Experimental results

compound, source, stacking-fault energy [J/m²]
"Cu (Fm-3m, fcc)", experimental, 0.045
"Ti0.46Al0.54 (P4/mmm, L1_0 gamma-TiAl, superlattice intrinsic fault (SISF), tetragonal elastic constants used, 298 K)", experimental, 0.14
"Al (fcc, approximate)", experimental, 0.15
"Co (Fm-3m, fcc (α), 983 K)", experimental, 0.018
"GaSb (F-43m, zincblende)", experimental, 0.053
SiC (4H), experimental, 0.014
"Ag (fcc, intrinsic fault)", experimental, 0.016
"NiCoFe (Fm-3m, powder, fcc)", experimental, 0.031
"(Cu0.895Al0.105)0.94Mn0.06 (intrinsic fault, 298 K)", experimental, 0.015
"SiC (P63mc, 4H, approximate)", experimental, 0.014
Th (298 K), experimental, 0.07
"W2C ((0001) face, hexagonal, basal plane, approximate, isotropic elasticity, deformed at 1200-1500 C, 298 K)", experimental, 0.09
"Cu (fcc, approximate)", experimental, 0.04
WC (prismatic (1-100) plane), experimental, 0.17